compound, source, unit cell
"LiCaVF6 (P-31c, LiCaAlF6 type)", measured, "a = 5.131 Å, c = 9.78 Å"